Reported measurements

Cu (standard conditions) by measurement -> heat capacity 24.8 J/(mol K)
Be3N2 (Ia-3, α, Mn2O3 type) by measurement -> heat capacity 67.2 J/(mol K)
V2C (298 K) by measurement -> heat capacity 58.72 J/(mol K)
NaBr (298.15 K) by measurement -> heat capacity 52.3 J/(mol K)
InSb by measurement -> heat capacity 48 J/(mol K)
SiC (ceramic, α, ceramic of density 3.14 g/cm3, 293 K) by measurement -> heat capacity 26.82 J/(mol K)
NaClO3 (cubic, 293 K) by measurement -> heat capacity 100 J/(mol K)
Cd (273 K) by measurement -> heat capacity 25.7 J/(mol K)
Au (mean value, about room temperature to 100 C) by measurement -> heat capacity 26.4 J/(mol K)
Hg2Cl2 (tetragonal, 298 K) by measurement -> heat capacity 102.1 J/(mol K)
KIO3 (298 K) by measurement -> heat capacity 106.5 J/(mol K)
GaN (P63mc, wurtzite, 300 K) by measurement -> heat capacity 36.8 J/(mol K)
Cd (mean over the temperature range, 273 to 373 K) by measurement -> heat capacity 25.8 J/(mol K)
Fe3O4 (magnetite, 273 K) by measurement -> heat capacity 139 J/(mol K)
Si (mean over range, 273 to 373 K) by measurement -> heat capacity 20.5 J/(mol K)
CaCO3 (Pnma, aragonite, mean over range, 289 to 318 K) by measurement -> heat capacity 85 J/(mol K)
TiF4 by measurement -> heat capacity 114 J/(mol K)
Os (hexagonal, 298 K) by measurement -> heat capacity 24.7 J/(mol K)
MgO (Kodak Irtran 5) by measurement -> heat capacity 35.4 J/(mol K)
C (graphite, pyrolytic, 300 K) by measurement -> heat capacity 8.53 J/(mol K)
Au (mean over 0-100 C, 273 to 373 K) by measurement -> heat capacity 25.5 J/(mol K)
CaMg(CO3)2 (R-3, dolomite, 298 to 372 K) by measurement -> heat capacity 167.8 J/(mol K)
Au by measurement -> heat capacity 25.65 J/(mol K)
Ge (298 K) by measurement -> heat capacity 23.778 J/(mol K)
PbCl2 (298 K) by measurement -> heat capacity 77.1 J/(mol K)
GeTe (R3m, rhombohedral, 300 K) by measurement -> heat capacity 51.2 J/(mol K)
As2O5 (P212121, orthorhombic, 298.15 K) by measurement -> heat capacity 116.5 J/(mol K)
Ni by measurement -> heat capacity 26.68 J/(mol K)
Na2SO4 (298 K) by measurement -> heat capacity 127.7 J/(mol K)
Fe (bcc, 273 to 373 K) by measurement -> heat capacity 25.9 J/(mol K)
Zn (mean over range, 293 to 373 K) by measurement -> heat capacity 25.5 J/(mol K)
Cu (288 K) by measurement -> heat capacity 22.9 J/(mol K)